Experiment gives Bi0.7Pb0.3Fe0.7Ti0.3O3 (perovskite, morphotropic phase boundary composition) a ferroelectric Curie temperature of 635 °C. Experiments find that K2Zn2(SO4)3 (paraelectric phase I to ferroelectric phase II) has a ferroelectric Curie temperature of -135 °C. Experiments find that BaTiO3 (ceramic, approximate, capacitance peak; 0.05 wt% MnO, 0.10 wt% SiO2, 0.388 wt% BaO added) has a ferroelectric Curie temperature of 120 °C. Experiments find that BaTiO3 (ceramic, solid-state powder, grain size 7.1 um) has a ferroelectric Curie temperature of 124 °C. Experiment gives K0.465Na0.465Li0.07NbO3 (ceramic) a ferroelectric Curie temperature of 460 °C. Experiment gives (Pb(Mg0.5W0.5)O3)0.45(PbTiO3)0.55 (perovskite, approximate value, at morphotropic phase boundary composition) a ferroelectric Curie temperature of 60 °C. Experiments find that Cd2Tl2(SO4)3 has a ferroelectric Curie temperature of -143 °C. Experiment gives BaTiO3 (paraelectric to tetragonal transition, on cooling) a ferroelectric Curie temperature of 120 °C.